Reported measurements

Researchers measured Ho2(SO4)3 and found that its Curie-Weiss temperature is -8 K.
When FeS (stoichiometric) is measured, the Curie-Weiss temperature is -1160 K.